Task: give the experimental result for Ca4Si2O7F2 (at 589 nm, cuspidine, middle principal value).
Answer: refractive index 1.595